Reported measurements

In the laboratory, CaF2 (Fm-3m, fluorite, for Ca-F) shows a bond length of 2.365 Å. In the laboratory, KTeF5 (Pbcm, axial bond, shortest, for Te-F) shows a bond length of 1.862 Å. According to lab measurements, PtAs2 (Pa-3, pyrite, for As-As) has a bond length of 2.409 Å. In the laboratory, KMnF3 (Pm-3m, cubic perovskite, for K-F) shows a bond length of 2.963 Å. In the laboratory, Fe2O3 (γ, spinel, for Fe-O) shows a bond length of 1.88 Å. In the laboratory, Ba1.14Mo8O16 (triclinic, Mo(2)-O(4), distorted clusters, for Mo-O) shows a bond length of 2.119 Å. According to lab measurements, B2S3 (amorphous, for B-S) has a bond length of 1.81 Å. According to lab measurements, Mn15Si26 (I-42d, shortest of several inequivalent distances, for Mn-Si) has a bond length of 2.27 Å.